## HoB4 (P4/mbm, along a)
Measured results
Curie-Weiss temperature: -13 K

## Zn0.6Mn2.4O4
Measured results
Curie-Weiss temperature: -640 K

## Gd2O3 (bulk)
Measured results
Curie-Weiss temperature: -16 K

## CoSO4
Measured results
Curie-Weiss temperature: -30 K

## TbAl
Measured results
Curie-Weiss temperature: 24 K

## HoNi2B2C (along c)
Measured results
Curie-Weiss temperature: -57 K

## Nb50Ni45Fe5 (amorphous, at 10.4 kOe, not corrected for magnetic clusters)
Measured results
Curie-Weiss temperature: -134 K

## CoS
Measured results
Curie-Weiss temperature: -645 K

## ZnMn2O4 (spinel)
Measured results
Curie-Weiss temperature: -450 K

## Fe0.3NbS2 (along c)
Measured results
Curie-Weiss temperature: -115 K

## TbPt2Si2
Measured results
Curie-Weiss temperature: 58 K

## CoCl2(H2O)6
Measured results
Curie-Weiss temperature: -8.9 K

## CuCr1.4Ti0.6S4 (Fd-3m, spinel)
Measured results
Curie-Weiss temperature: 195 K

## KCs2MnF6 (I4/mmm, powder)
Measured results
Curie-Weiss temperature: -5 K

## NdB4 (powder)
Measured results
Curie-Weiss temperature: -12 K

## CaFeSi2O6 (hedenbergite, monoclinic pyroxene)
Measured results
Curie-Weiss temperature: 35 K

## U3Bi4
Measured results
Curie-Weiss temperature: 110 K

## GdCu4Al8 (I4/mmm, ThMn12 type)
Measured results
Curie-Weiss temperature: -16 K

## CoRh2O4 (Fd-3m, spinel)
Measured results
Curie-Weiss temperature: -30 K

## TmCr4Al8 (I4/mmm, ThMn12 type)
Measured results
Curie-Weiss temperature: -11 K

## EuS (fit 16-300 K)
Measured results
Curie-Weiss temperature: 16 K

## Dy3Ni7B2
Measured results
Curie-Weiss temperature: 4 K

## Cs2NpO2Cl4 (Cs2UO2Cl4 type, fit between 100 and 300 K)
Measured results
Curie-Weiss temperature: -216 K

## PbMn0.5Nb0.5O3 (perovskite, fit to highest-temperature range, above 135 K)
Measured results
Curie-Weiss temperature: 78 K

## Er2Mo2O7 (Fd-3m, pyrochlore)
Measured results
Curie-Weiss temperature: -12 K

## MnNb2O6 (columbite, mean of three axes, fit above 50 K)
Measured results
Curie-Weiss temperature: -18 K

## VBr3 (FeCl3 type)
Measured results
Curie-Weiss temperature: -20 K

## Fe0.4Co0.6Ti
Measured results
Curie-Weiss temperature: 38 K

## CrCl3 (Curie-Weiss fit above about 90 K)
Measured results
Curie-Weiss temperature: 41 K

## EuCl2 (90 to 292 K)
Measured results
Curie-Weiss temperature: 0 K

## Yb2Mn2O7 (Fd-3m, pyrochlore)
Measured results
Curie-Weiss temperature: 44 K

## Gd2.679S4 (I-43d, 2.5e+20 carriers per cm³, Th3P4 type)
Measured results
Curie-Weiss temperature: 22 K